Measured properties

composition	hole mobility (measured) [cm²/(V s)]
CrSi2 (298 K)	8
C (Fd-3m, film, 2.4e+14 carriers per cm³, diamond, B-doped, highly oriented (100) film, 6e18 B per cm3, in the basal plane, 298 K)	135
GaAs (high purity, low field, Hall, 77 K)	9000
Sb2Se3 (Pnma, orthorhombic)	45
Bi1.04Cu1.05Se0.99I0.01O (2.2e+17 carriers per cm³, p-type at this temperature, mixed conduction, Hall, 300 K)	1.95
ZnSiAs2 (I-42d, 4.3e+17 carriers per cm³, p-type, 2% Se doped, Hall, 298 K)	20
Sb2Se3 (300 K)	42
GeTe (9e+20 carriers per cm³, p-type, approximate value, 298 K)	100
GaAs (F-43m, zincblende, low doping, about 1e15 cm-3, 298 K)	400
GaAs (film, 1e+15 carriers per cm³, p-type, ALD grown at 630 C, new susceptor, Hall, 298 K)	280
GaAs (intrinsic, nominal value, 298 K)	480
CuIn0.7Ga0.3Se2 (film, 1.2e+19 carriers per cm³, p-type, flash evaporated on GaAs (111))	103